Values from experiment

## Ca2.50Na0.84K0.06Al6.11Si11.94O36(H2O)16.98 (levyne, along c)
Lab-measured results
refractive index: 1.5

## Sb2S3 (at 589.3 nm, stibnite, 293 K)
Lab-measured results
refractive index: 4.5

## CdSiP2 (I-42d, at 632.8 nm, in the basal plane, 300 K)
Lab-measured results
refractive index: 3.4

## ZrSiO4 (I41/amd, at 589 nm, zircon, pure synthetic, along c)
Lab-measured results
refractive index: 2